Experimental results

Measurements on Cr2O3 (rhombohedral, atomization enthalpy at 298 K, 298 K) yield a cohesive energy of 5.6 eV per atom.